As measured, K2Ni(SCN)4 is found to have a refractive index of 1.5.
As measured, Be3Al2Si6O18 (at 589 nm, beryl (aquamarine), greatest principal value) is found to have a refractive index of 1.6.
As measured, Y3Al5O12 (Ia-3d, garnet, Nd-doped) is found to have a refractive index of 1.8.
Ge (zero-frequency limit, electronic part only, 298 K) was studied experimentally, and its refractive index equals 4.
As measured, In (at 500 nm) is found to have a refractive index of 1.
As measured, KTa0.52Nb0.48O3 (at 514 nm, in the basal plane, 298 K) is found to have a refractive index of 2.3.
As measured, KHSO4 (Pbca, at 550 nm, mercallite, middle principal value) is found to have a refractive index of 1.5.
As measured, CsSO3F (at 589 nm, along c) is found to have a refractive index of 1.5.